Measured properties

- K2CO3: unit cell (lab-measured) a = 5.64 Å, b = 9.831 Å, c = 6.834 Å